formula & method & defect level below the conduction band [meV] \\
\hline
Si (acceptor, for Pt) & experiment & 230 \\
SiC (P63mc, film, 4H, donor, deeper of two N sites, extrapolated to zero doping, for N) & experiment & 123.7 \\
GaSb (film, deep donor, activation energy, MBE-grown, for S) & experiment & 75 \\
GaAs (zincblende, donor, As site, 1s ground state, for S) & experiment & 5.87 \\